Values from experiment

Task: give the experimental result for Co2FeSi (bulk).
Answer: unit cell a = 5.64 Å

Q: What unit cell has been measured for (NH4)3Rh(NO2)6?
A: a = 10.93 Å.

Q: What unit cell has been measured for InOCl (FeOCl type)?
A: a = 4.065 Å, b = 8.08 Å, c = 3.523 Å.

Task: give the experimental result for LaCoSi (P4/nmm, PbFCl type).
Answer: unit cell a = 4.069 Å, c = 7.18 Å

Q: What unit cell has been measured for Fe5C2 (chi carbide, monoclinic Mn5C2 type)?
A: a = 11.56 Å, b = 4.573 Å, c = 5.058 Å.

Task: give the experimental result for Mn2CrO4 (tetragonally distorted spinel, pseudo-cubic face-centred cell axes).
Answer: unit cell a = 8.33 Å

Q: What unit cell has been measured for Ce3AsS3 (cubic)?
A: a = 8.73 Å.

Task: give the experimental result for Ca12Al2Si18O33(OH)36 (tacharanite, cell with doubled b).
Answer: unit cell a = 17.07 Å, b = 7.276 Å, c = 27.96 Å

Task: give the experimental result for VC0.960O0.051 (formula from chemical analysis, 0.33 wt% free carbon).
Answer: unit cell a = 4.157 Å

Q: What unit cell has been measured for SrMn0.72Fe0.28O2.87 (P63/mmc, 10H perovskite)?
A: a = 5.45 Å, c = 22.373 Å.

Task: give the experimental result for NaTaO3 (cP5).
Answer: unit cell a = 3.88 Å

Q: What unit cell has been measured for P4S10 (triclinic)?
A: a = 9.07 Å, b = 9.18 Å, c = 9.19 Å.